Values from experiment

| formula | unit cell, lab-measured |
|---|---|
| Ba7Nb3.9Cr0.1MoO20.05 (P-3m1, powder, 7H polytype, 298 K) | a = 5.864 Å, c = 16.534 Å |
| K2MnF6 (powder, hexagonal) | a = 5.7 Å |
| Al3Ba10Ge7 (P63/mcm) | a = 9.749 Å, c = 16.47 Å |
| Cu2SnS3 (monoclinic, superstructure cell, unique axis a, 300 K) | a = 23.1 Å |
| CaH2 (orthorhombic) | a = 6.851 Å, b = 5.948 Å, c = 3.607 Å |
| Ba(Sr0.5Os0.5)O3 (tetragonal) | a = 8.43 Å, c = 8.72 Å |
| NiMn2O4 (Fd-3m, cubic spinel, 298 K) | a = 8.37 Å |
| Zr(SO4)2 (Pbnm setting) | a = 10.89 Å, b = 8.61 Å, c = 5.445 Å |
| MoTe2 (P63/mmc, 2H, slightly Te-deficient, MoTe2-x with x 0.01-0.1) | a = 3.519 Å, c = 13.964 Å |
| Sc(H2O)2(BP2O8)(H2O) (hexagonal) | c = 15.825 Å |
| La2CuO4 (orthorhombic, 298 K) | a = 5.36 Å, b = 5.402 Å, c = 13.143 Å |
| Mg2.5Y3Si2.5O12 (Ia-3d) | a = 12.125 Å |
| Mg3Bi2 (hexagonal) | a = 4.675 Å, c = 7.39 Å |
| MgI2 (hexagonal) | a = 4.148 Å, c = 6.894 Å |
| Mg2Cu6Al5 (D8c) | a = 8.311 Å |
| Sn3(OH)2OSO4 (orthorhombic) | c = 12.214 Å |
| Ca10(AsO4)6F2 (apatite) | a = 9.63 Å, c = 6.99 Å |
| TiCu (powder, γ, tetragonal) | a = 3.13 Å, c = 5.91 Å |
| Mo3N (tetragonal) | a = 4.188 Å, c = 4.024 Å |
| ZnCl2 (P42/nmc, γ) | a = 3.7 Å, c = 10.6 Å |
| Nb2C (α, orthorhombic) | b = 4.974 Å |
| RbCl | a = 6.571 Å |
| Cu2ZnSnSe4 | a = 5.688 Å, c = 11.338 Å |
| Ti (P63/mmc, A3) | a = 2.95 Å, c = 4.683 Å |